Values from experiment

Experiments find that LiNbO3 (trigonal (3m), r33, high frequency) has a Pockels coefficient of 30.8 pm/V.
Experiment gives ZnTe a Pockels coefficient of 4 pm/V.
Experiments find that LiNbO3 (r13, congruent composition, approximate) has a Pockels coefficient of 8.4 pm/V.
Experiment gives LiNbO3 (trigonal (3m), r51, high frequency) a Pockels coefficient of 28 pm/V.